Experimental results

Researchers measured Na2SO4 (Fddd, thenardite, 298 K) and found that its density is 2.663 g/cm³.
When FeAsS (arsenopyrite, specific gravity, natural mineral) is measured, the density is 6.269 g/cm³.
When Be2SiO4 (hexagonal) is measured, the density is 2.99 g/cm³.
When MoS2 (2H) is measured, the density is 4.9 g/cm³.